composition	unit cell (measured)
Fe (Fm-3m, fcc, high-temperature phase)	a = 3.656 Å
Ti2AlC (211 MAX phase)	a = 3.04 Å, c = 13.6 Å
K2O (Fm-3m, antifluorite)	a = 6.449 Å
CaV6O16(H2O)9 (hewettite)	a = 12.23 Å, b = 3.605 Å
HgTl2GeTe4 (tetragonal)	a = 8.357 Å, c = 7.068 Å
Fe0.7Al0.3 (powder, bcc, mechanically alloyed, nanocrystalline, approximate value, 298 K)	a = 2.91 Å
Li2Cu4GeCo4Sn12S32 (cubic, electrochemically lithiated)	a = 10.199 Å
Y2Fe14BH2.5 (powder, tetragonal)	a = 8.85 Å, c = 12.1 Å
PtTe2 (hexagonal)	a = 4 Å, c = 5.19 Å
UO3 (α, orthorhombic subcell, twinned)	a = 3.913 Å, b = 6.936 Å, c = 4.167 Å
Be2Cu (Fd-3m, MgCu2 type, Be-rich)	a = 5.899 Å
NaNiF3 (GdFeO3 type)	a = 5.36 Å, b = 5.525 Å, c = 7.705 Å
DyCo2B2 (I4/mmm, 298 K)	c = 9.308 Å
Cs6P6O18(Te(OH)6)3(H2O)4	a = 11.549 Å, b = 8.228 Å, c = 11.946 Å
U3O8 (α)	a = 6.72 Å, b = 11.96 Å, c = 4.15 Å
SiO2 (low quartz, natural, California, smoky, 298 K)	a = 4.913 Å, c = 5.405 Å
Rb2CoF4 (tetragonal)	a = 4.135 Å, c = 13.67 Å
BaSi2O5 (sanbornite)	a = 4.63 Å, b = 7.69 Å, c = 13.53 Å
CdSiO3	a = 15.04 Å, b = 7.1 Å, c = 6.96 Å
NaBiS2 (LiFeO2 structure)	a = 5.775 Å
(NH4)2Ta(O2)Cl5 (Fm-3m, K2PtCl6 type)	a = 9.92 Å
Na2Mo6Te6 (P63/m)	c = 4.613 Å
CuHgSeBr (orthorhombic)	a = 10.201 Å, b = 4.312 Å, c = 9.256 Å
NbO1.65F1.39 (Pm-3m, ReO3 type)	a = 3.906 Å
La1.06Fe4B4 (commensurate superstructure cell, 298 K)	c = 127.81 Å
LaMn0.9Li0.1O3 (ceramic, rhombohedral, nominal composition, hexagonal axes, wet chemistry, 1200 C)	a = 5.524 Å, c = 13.306 Å
NaPr3Ge4O13 (triclinic cell)	a = 7.18 Å, b = 11.61 Å, c = 7.04 Å
Mg8Si12O30(OH)4(H2O)12 (sepiolite, natural mineral, ideal formula)	a = 13.5 Å, b = 26.97 Å, c = 5.255 Å
FeSO4(H2O) (szomolnokite)	a = 7.078 Å, b = 7.549 Å, c = 7.773 Å
Nb3Sn (Pm-3n, β-W type, sintered at 1000 C)	a = 5.292 Å
MnTe (Fm-3m, β, NaCl type, 1379 K)	a = 6.037 Å
Cr2Te3 (powder, NiAs type (B8) with vacant Cr sites)	a = 3.92 Å, c = 6.04 Å